Measured properties

Experiment gives ZnIn2S4 (polytype V) a unit cell of a = 3.85 Å, c = 61.7 Å.